Laboratory data

V3Ga (Pm-3n, A15, annealed 3 weeks at 610 °C, slow cooled) | experimental | superconducting temperature 15.3 K
Bi2Sr2CaCu2O8 (Bi-2212, approximate) | experimental | superconducting temperature 80 K
YBa2Cu4O8 (oxygen content 8-x) | experimental | superconducting temperature 81 K
Mo3Ga (Pm-3n, A15) | experimental | superconducting temperature 0.76 K
N0.84Ti | experimental | superconducting temperature 1.2 K
BaPb0.75Bi0.25O3 (x about 0.25) | experimental | superconducting temperature 13 K
MoC | experimental | superconducting temperature 7.7 K
NbSe2 (2H, Fe-doped, approximate, zero field) | experimental | superconducting temperature 6 K
NbN1.031 (Fm-3m, polycrystal, delta, B1 (rock-salt), sintered from powder, transition width 4.0 K) | experimental | superconducting temperature 13 K
Bi2Sr2CuO6 (maximum Tc, with excess oxygen x) | experimental | superconducting temperature 13 K
Zr55Be35Nb10 (amorphous) | experimental | superconducting temperature 3.18 K
Al3Re24 (I-43m, A12) | experimental | superconducting temperature 3.35 K
MoC | experimental | superconducting temperature 13 K
Nb3Ga (Pm-3n, A-15, argon-jet quenched, long anneal at 650 C, ordered) | experimental | superconducting temperature 20.7 K
Sn0.97Te (f.c.c.) | experimental | superconducting temperature 0.16 K
Hg (solid, isotope mixture, mean atomic mass 203.4) | experimental | superconducting temperature 4.146 K
Tl2Ba2Ca2Cu3O10 (Tl-2223, tetragonal) | experimental | superconducting temperature 125 K
Os | experimental | superconducting temperature 0.65 K
Nb3Ge (film, A15, approximate onset, sputtered film, nominal composition) | experimental | superconducting temperature 23 K
La1.85Sr0.15CuO4 (ceramic) | experimental | superconducting temperature 38 K
YBa2Cu3O7 (oxygen-deficient, O7-x) | experimental | superconducting temperature 92 K
V2.7Ti0.3Si | experimental | superconducting temperature 10.9 K
La2.4Y0.6Se4 (I-43d, Th3P4 type) | experimental | superconducting temperature 3.92 K
PdTe1.06 | experimental | superconducting temperature 2.11 K